Measured properties

## Y2.90Mn0.10Fe4.90Si0.10O12 (Ia-3d, garnet, extrapolated to infinite field and 0 K, 0 K)
Measured results
saturation moment per atom: 0.219 μB

## ZrZn2
Measured results
saturation moment per atom: 0.06 μB

## La0.95Ca0.05MnO3 (R-3c, rhombohedral perovskite, 10 K)
Measured results
saturation moment per atom: 0.2194 μB

## Co (bulk crystalline)
Measured results
saturation moment per atom: 1.71 μB

## BaFe12O19 (P63/mmc, M-type hexagonal ferrite (magnetoplumbite), 0 K)
Measured results
saturation moment per atom: 0.625 μB

## ErTiO3 (along c, 4.2 K)
Measured results
saturation moment per atom: 1.38 μB

## MnFe2O4 (Fd-3m, spinel)
Measured results
saturation moment per atom: 0.657 μB

## Ni (Fm-3m, film, fcc, strained 62 Å layer between Cu layers on Si(001), 298 K)
Measured results
saturation moment per atom: 0.54 μB

## Sm3Fe24.0Cr5.0H4.2 (C2/m, powder, 4.2 K)
Measured results
saturation moment per atom: 1.04 μB

## La0.95Ca0.05Cr0.08Mn0.92O3 (R-3c, polycrystal, rhombohedral perovskite, 10 K)
Measured results
saturation moment per atom: 0.526 μB

## Sn0.95Fe0.05O2 (film, dilute magnetic oxide film, printed per 3d dopant ion)
Measured results
saturation moment per atom: 0.03 μB

## Co2VO4 (Fd-3m, spinel)
Measured results
saturation moment per atom: 0.243 μB